{"formula": "LiIO3 (at 633 nm, hexagonal, class 6, along c)", "source": "lab-measured", "refractive index": 1.7}
{"formula": "NH4H2PO4 (approximate, in the basal plane)", "source": "lab-measured", "refractive index": 1.5}
{"formula": "CsI (at 488 nm)", "source": "lab-measured", "refractive index": 1.8}
{"formula": "HgS (at 589 nm, cinnabar, along c)", "source": "lab-measured", "refractive index": 3.3}